{"formula": "Rh2FeSb (tetragonally distorted cubic)", "source": "measured", "Curie temperature [K]": 510}
{"formula": "Ho (P63/mmc, hcp, lower transition, below Néel point)", "source": "measured", "Curie temperature [K]": 20}
{"formula": "MnFe0.95P0.61Si0.33B0.06", "source": "measured", "Curie temperature [K]": 267}
{"formula": "Fe7S8", "source": "measured", "Curie temperature [K]": 578}
{"formula": "LaCoO3 (film, perovskite, pseudocubic, epitaxial film, tensile-strained on SrTiO3/Si(100))", "source": "measured", "Curie temperature [K]": 85}
{"formula": "Fe3Si (Fm-3m, D03, approximate)", "source": "measured", "Curie temperature [K]": 840}
{"formula": "Pr0.6Sr0.3Ag0.1MnO3", "source": "measured", "Curie temperature [K]": 290}
{"formula": "Nd2Fe14BH3.2", "source": "measured", "Curie temperature [K]": 630}
{"formula": "NdFe12B6 (SrNi12B6 type, metastable)", "source": "measured", "Curie temperature [K]": 230}
{"formula": "Ga0.9Mn0.1As (film, 14 nm thick film, about 30% of Mn at random sites)", "source": "measured", "Curie temperature [K]": 110}
{"formula": "Mn3GaC (approximate value)", "source": "measured", "Curie temperature [K]": 250}
{"formula": "Sn0.9911Mn0.0089Te (Fm-3m, 1e+21 carriers per cm³, NaCl type, p-type, Sn-rich solid solution)", "source": "measured", "Curie temperature [K]": 2.5}
{"formula": "GdN", "source": "measured", "Curie temperature [K]": 70}
{"formula": "Gd5Si2Ge2 (first-order magnetic and structural transition)", "source": "measured", "Curie temperature [K]": 276}
{"formula": "Gd (bulk value)", "source": "measured", "Curie temperature [K]": 293}
{"formula": "La0.65Eu0.05Sr0.3Mn0.85Cr0.15O3", "source": "measured", "Curie temperature [K]": 278}
{"formula": "Bi0.5La0.2Sr0.3MnO3 (ceramic)", "source": "measured", "Curie temperature [K]": 280}
{"formula": "Mn0.9Ni0.9Ge (P63/mmc, Ni2In type)", "source": "measured", "Curie temperature [K]": 273}
{"formula": "Co2Cr0.6Fe0.4Al (bulk)", "source": "measured", "Curie temperature [K]": 750}
{"formula": "Cd0.776Cr0.224Te (F-43m, film, zinc-blende, approximate value)", "source": "measured", "Curie temperature [K]": 150}
{"formula": "La0.67Sr0.33MnO3 (rhombohedral, bulk value)", "source": "measured", "Curie temperature [K]": 360}
{"formula": "FeBe5 (fcc)", "source": "measured", "Curie temperature [K]": 75}
{"formula": "FePt (atomically disordered)", "source": "measured", "Curie temperature [K]": 540}
{"formula": "Pd0.9985Fe0.0015", "source": "measured", "Curie temperature [K]": 4.3}
{"formula": "La0.6Sr0.4MnO3 (film, epitaxial on SrTiO3, thicker than 20 nm)", "source": "measured", "Curie temperature [K]": 350}
{"formula": "Cs2MnNiF6 (12R)", "source": "measured", "Curie temperature [K]": 61}
{"formula": "LuFe3 (R-3m, PuNi3 type)", "source": "measured", "Curie temperature [K]": 529}
{"formula": "BaAl2Fe10O19", "source": "measured", "Curie temperature [K]": 618}
{"formula": "Mn1.75Zn0.25SnO4 (Fd-3m, spinel, average Mn valence 2.1)", "source": "measured", "Curie temperature [K]": 48}
{"formula": "Y1.5Dy1.5Fe5O12 (Ia-3d, ceramic, garnet, approximate, constant across Y-Dy series)", "source": "measured", "Curie temperature [K]": 553}
{"formula": "UAsS", "source": "measured", "Curie temperature [K]": 120}
{"formula": "Mn3O4 (along [100])", "source": "measured", "Curie temperature [K]": 41.2}